{"formula": "Tm (293 K)", "source": "measured", "transverse speed of sound [km/s]": 1.809}
{"formula": "SiO2 (quartz, along Y axis)", "source": "measured", "transverse speed of sound [km/s]": 3.9169}
{"formula": "MgAl2O4 (spinel, isotropic polycrystalline average)", "source": "measured", "transverse speed of sound [km/s]": 5.65}
{"formula": "CdS (piezoelectric shear wave, propagating in basal plane, polarised along c, in the basal plane)", "source": "measured", "transverse speed of sound [km/s]": 1.76}
{"formula": "C (cubic, quasi-isotropic, 298 K)", "source": "measured", "transverse speed of sound [km/s]": 12.31}
{"formula": "KMg3AlSi3O10(OH)2 (phlogopite, displacement along [001]; density 2.82 g/cm3, along [110])", "source": "measured", "transverse speed of sound [km/s]": 1.56}
{"formula": "Be3Al2Si6O18 (P6/mcc, beryl, sample of density 2.698 g/cm3, Hill average from single-crystal elastic constants, 298 K)", "source": "measured", "transverse speed of sound [km/s]": 5.417}
{"formula": "Al2O3 (sapphire, along c)", "source": "measured", "transverse speed of sound [km/s]": 6.04}
{"formula": "KCl0.832Br0.168 (Fm-3m, rock salt, Hill average from single-crystal constants, 298 K)", "source": "measured", "transverse speed of sound [km/s]": 2.068}
{"formula": "ZnO (zincite)", "source": "measured", "transverse speed of sound [km/s]": 2.95}
{"formula": "Au (polarised along [1-10], along [110], 298 K)", "source": "measured", "transverse speed of sound [km/s]": 0.866}
{"formula": "SnO2 (P42/mnm, polycrystal, rutile)", "source": "measured", "transverse speed of sound [km/s]": 3.75}
{"formula": "Zn (polycrystal, 293 K)", "source": "measured", "transverse speed of sound [km/s]": 2.41}
{"formula": "Na2Al2Si3O10(H2O)2 (natrolite, quasi-transverse, displacement in the (001) plane, along [110])", "source": "measured", "transverse speed of sound [km/s]": 2.97}
{"formula": "KBr0.385I0.615 (Fm-3m, rock salt, Hill average of single-crystal constants, 300 K)", "source": "measured", "transverse speed of sound [km/s]": 1.477}
{"formula": "Al2SiO5 (Pnnm, andalusite, Reuss average of single-crystal stiffnesses)", "source": "measured", "transverse speed of sound [km/s]": 5.572}
{"formula": "SiO2 (quartz, slow transverse mode T2, along 45 deg to x and y axes)", "source": "measured", "transverse speed of sound [km/s]": 3.56}
{"formula": "LiNbO3 (slow shear wave, along a)", "source": "measured", "transverse speed of sound [km/s]": 4.08}
{"formula": "C (Fd-3m, diamond, isotropic medium value, 298 K)", "source": "measured", "transverse speed of sound [km/s]": 11.59}
{"formula": "RbI (Fm-3m, polycrystal, B1)", "source": "measured", "transverse speed of sound [km/s]": 1.16}
{"formula": "Ti (293 K)", "source": "measured", "transverse speed of sound [km/s]": 3.2}
{"formula": "KCl0.618Br0.382 (Fm-3m, rock salt, Hill average from single-crystal constants, 298 K)", "source": "measured", "transverse speed of sound [km/s]": 1.947}
{"formula": "KMg3AlSi3O10(OH)2 (phlogopite, displacement along [010]; density 2.80 g/cm3, along [001])", "source": "measured", "transverse speed of sound [km/s]": 1.44}
{"formula": "Mg0.85Fe0.15SiO3 (orthopyroxene, displacement along [010], along [101])", "source": "measured", "transverse speed of sound [km/s]": 4.918}
{"formula": "Na0.47Ca0.53Al1.53Si2.47O8 (plagioclase, displacement along [010], along [101])", "source": "measured", "transverse speed of sound [km/s]": 3.14}
{"formula": "BN (F-43m, zinc blende, derived from elastic constants, along [111], 300 K)", "source": "measured", "transverse speed of sound [km/s]": 10.4}
{"formula": "Zn (isotropic)", "source": "measured", "transverse speed of sound [km/s]": 2.4}
{"formula": "GeO2 (amorphous, 290 K)", "source": "measured", "transverse speed of sound [km/s]": 2.21}
{"formula": "CsBr (polarised along [1-10], along [110], 293 K)", "source": "measured", "transverse speed of sound [km/s]": 1.59}
{"formula": "LiNbO3 (propagation along x, polarised perpendicular to x, about 31 deg to y, along a)", "source": "measured", "transverse speed of sound [km/s]": 4.7598}
{"formula": "Mg0.8Fe0.2SiO3 (orthopyroxene)", "source": "measured", "transverse speed of sound [km/s]": 4.72}
{"formula": "Pb", "source": "measured", "transverse speed of sound [km/s]": 0.86}